Values from experiment

- C (amorphous, film, sputtered a-C, hydrogen-free, 5% sp3): band gap (measured) 0.5 eV
- SiO2 (amorphous, fused silica): band gap (measured) 8.7 eV
- VO2 (semiconducting phase, approximate, photoconductivity, 150 K): band gap (measured) 0.5 eV
- KTaO3 (perovskite, approximate): band gap (measured) 3.5 eV
- In0.52Ga0.48As (4e+16 carriers per cm³, band-to-band emission peak, n-type, photoluminescence, 5 K): band gap (measured) 0.8 eV
- Cu3BiS3 (indirect, approximate, optical absorption): band gap (measured) 1.2 eV
- AgGaO2 (β): band gap (measured) 2.1 eV
- Si0.74Ge0.26 (film, strained epitaxial layer on Si, photoluminescence, 298 K): band gap (measured) 1.0 eV
- ZnP2 (black modification (type 2), from C exciton series, E parallel to c, exciton series, 2 K): band gap (measured) 1.6 eV
- Te (direct, 0 K): band gap (measured) 0.3 eV
- PtAs2: band gap (measured) 0.5 eV
- GaAs0.5Sb0.5 (film, direct, epitaxial on InP, ordered alloy, 300 K): band gap (measured) 0.8 eV
- CdGa2Se4 (I-4, indirect, optical absorption): band gap (measured) 2.3 eV
- CuInSe2 (free exciton line plus 7.5 meV exciton binding energy, photoluminescence, 4.2 K): band gap (measured) 1.0 eV
- P (black phosphorus, bulk, approximate): band gap (measured) 0.3 eV
- ZnO (approximate): band gap (measured) 3.2 eV